Ca5(PO4)3F (fluorapatite, chemical diffusion from silicate melt, direction-independent, for Sm, 1173 to 1523 K) | lab-measured | diffusion prefactor D0 2.3e-06 cm²/s
Si (fast component, for Pm) | lab-measured | diffusion prefactor D0 4.2e-12 cm²/s
Fe (Fm-3m, γ, for Fe) | lab-measured | diffusion prefactor D0 1.3 cm²/s
NaAlSi3O8 (self-diffusion, for Na, 473 to 873 K) | lab-measured | diffusion prefactor D0 2.3e-06 cm²/s
Ge (for Sb) | lab-measured | diffusion prefactor D0 12 cm²/s
Au0.95Al0.05 (polycrystal, for Al, 550 to 1150 K) | lab-measured | diffusion prefactor D0 0.0003 cm²/s
Fe0.5Ni0.5 (γ, chemical interdiffusion, for Ni, 1273 to 1563 K) | lab-measured | diffusion prefactor D0 41.5 cm²/s
RbI (for Kr, 450 to 610 K) | lab-measured | diffusion prefactor D0 1300000 cm²/s
Cr0.819Ni0.181 (polycrystal, for Cr, 1423 to 1688 K) | lab-measured | diffusion prefactor D0 0.28 cm²/s
LaNi5H6 (β, for H, 248 to 318 K) | lab-measured | diffusion prefactor D0 8.8e-05 cm²/s
Al0.420Fe0.580 (polycrystal, for Co) | lab-measured | diffusion prefactor D0 580 cm²/s
Fe (Fm-3m, fcc, above 1183 K, for C) | lab-measured | diffusion prefactor D0 0.47 cm²/s